According to lab measurements, CdSb (p-type, 3-5e15 cm-3, along [001], 100 K) has a thermal conductivity of 4.9 W/(m K).

In the laboratory, PbBi2S4 (lattice part, n-type, 800 K) shows a thermal conductivity of 0.4 W/(m K).

According to lab measurements, Si3N4 (ceramic, sintered reaction-bonded, coarse Si powder, 2 mol% Y2O3 and 5 mol% MgSiN2 additives) has a thermal conductivity of 121 W/(m K).

According to lab measurements, PuO2 (366 K) has a thermal conductivity of 6.23 W/(m K).

In the laboratory, Yb0.06Y2.94Al5O12 (298 K) shows a thermal conductivity of 8.6 W/(m K).

According to lab measurements, Co2MnSi (total, 1000 K) has a thermal conductivity of 21 W/(m K).

In the laboratory, C (amorphous, 300 K) shows a thermal conductivity of 1.6 W/(m K).

In the laboratory, Cu (tube material) shows a thermal conductivity of 389 W/(m K).